## (Ca2CoO3)0.62CoO2 (powder, misfit-layered, mean Co1-O1 in CoO2 subsystem, modulated structure, for Co-O)
Measured results
bond length: 1.9 Å

## ClNO (solid, for N-O, 153 K)
Measured results
bond length: 1.05 Å

## Er3Fe5O12 (Ia-3d, garnet, octahedral Fe site, for Fe-O, 673 K)
Measured results
bond length: 2.019 Å

## XeO2F2 (solid, for Xe-F)
Measured results
bond length: 1.899 Å

## Al2O3 (R-3c, corundum, for Al-O)
Measured results
bond length: 1.86 Å

## ZrSiO4 (I41/amd, zircon, shorter of two Zr-O distances, for Zr-O)
Measured results
bond length: 2.128 Å

## YBa2Cu4O8 (Cmmm, Y-124, Cu2-O3 site pair, for Cu-O)
Measured results
bond length: 1.95 Å

## Eu3(BO3)2 (R-3c, rhombohedral, for B-O)
Measured results
bond length: 1.36 Å

## Mg(PO2Cl2)2(POCl3)2 (P-1, P(3)-Cl(7), PO2Cl2 group, for P-Cl)
Measured results
bond length: 2.005 Å

## Cs5Mo21Se23 (P63/m, shortest Mo-Se distance, Mo(1)-Se(5), for Mo-Se)
Measured results
bond length: 2.529 Å

## Ba(N3)2 (P21/m, for Ba-N)
Measured results
bond length: 2.898 Å

## Bi (rhombohedral, for Bi-Bi, 298 K)
Measured results
bond length: 3.095 Å

## K2MoO(O2)F4(H2O) (within peroxo ligand, for O-O)
Measured results
bond length: 1.44 Å

## Na4SnO3 (shortest bond at three-coordinate Sn(II), for Sn-O)
Measured results
bond length: 2.01 Å

## Mn9(OH)9(H2O)2(AsO3)(AsO4)2 (Pnma, synadelphite, shortest at Mn(5) site, for Mn-O)
Measured results
bond length: 2.08 Å

## N2H6SO4 (P212121, weighted average of X-ray and neutron, for N-N)
Measured results
bond length: 1.42 Å